[experimental] Te (helical chain, along c, 300 K): Young's modulus = 42 GPa
[experimental] (ZrO2)0.98(Y2O3)0.02 (ceramic, hot pressed 1500 C 6 min, 99.2% dense, minor Al2O3): Young's modulus = 210 GPa
[experimental] Cu (fcc): Young's modulus = 123.6 GPa
[experimental] InSb (F-43m, zincblende, along [100], 300 K): Young's modulus = 40.9 GPa
[experimental] Sm0.91Y0.09S (Fm-3m, polycrystal, NaCl type): Young's modulus = 89.76 GPa
[experimental] W (Im-3m, bcc, 298 K): Young's modulus = 402.7 GPa
[experimental] Rh (Fm-3m, fcc): Young's modulus = 386 GPa
[experimental] Ta (annealed, gas-free): Young's modulus = 177 GPa
[experimental] Ti (polycrystal, polycrystalline average): Young's modulus = 110 GPa
[experimental] W0.95Ta0.05 (polycrystal, indentation modulus, unimplanted, 200-300 nm depth): Young's modulus = 417.6 GPa
[experimental] BeO: Young's modulus = 345 GPa
[experimental] SnO2 (298 K): Young's modulus = 263 GPa
[experimental] Ni (298 K): Young's modulus = 221 GPa
[experimental] Fe60Ni15P16B6Al3 (amorphous): Young's modulus = 125 GPa
[experimental] Ti (polycrystal, commercially pure 99.5 wt% Ti, annealed, 298 K): Young's modulus = 102 GPa
[experimental] SiC (ceramic, sintered, 810 K): Young's modulus = 392 GPa
[experimental] Pt0.697Ir0.303 (1473 K): Young's modulus = 192.2 GPa
[experimental] ZnO (P63mc, wurtzite, Voigt average from measured single-crystal stiffnesses): Young's modulus = 126 GPa
[experimental] Mo5SiB2: Young's modulus = 383 GPa
[experimental] BN (ceramic, α, hot-pressed, perpendicular to pressing direction, 623 K): Young's modulus = 23.83 GPa
[experimental] NaF (Fm-3m, polycrystal, NaCl structure, Voigt-Reuss-Hill average of single-crystal constants, 298 K): Young's modulus = 76.99 GPa
[experimental] CuAl2 (θ, indentation modulus, assumed Poisson ratio 0.30, diffusion couple layer): Young's modulus = 123.5 GPa
[experimental] Mg58.5Cu30.5Y11 (amorphous): Young's modulus = 53.9 GPa
[experimental] WC (P-6m2, α-WC): Young's modulus = 706 GPa
[experimental] Ir: Young's modulus = 527 GPa
[experimental] B4C (ceramic): Young's modulus = 460 GPa
[experimental] Ge ((111) face): Young's modulus = 133.6 GPa
[experimental] SiC0.59N0.94 (amorphous, polymer-derived, 293 K): Young's modulus = 121 GPa
[experimental] SiC (ceramic, hot pressed): Young's modulus = 430 GPa
[experimental] Pt0.798Ir0.202 (Pt-20 wt% Ir): Young's modulus = 235 GPa
[experimental] NiTi (Pm-3m, film, B2, superelastic film on aluminium alloy substrate): Young's modulus = 95 GPa
[experimental] SiO2 (amorphous, fused silica, 298 K): Young's modulus = 76.7 GPa